Measured properties

[experimental] LiTaO3 (UV absorption edge): optical gap = 4.59 eV
[experimental] CuInSe2 (film, direct, annealed at 400 C, Cu/In = 1.07, Tauc plot): optical gap = 1.14 eV
[experimental] GaN (film, hexagonal, absorption edge, on (0001) sapphire, optical absorption): optical gap = 3.39 eV
[experimental] TiO2 (powder, crystallite size 41.7 nm, diffuse reflectance): optical gap = 3.16 eV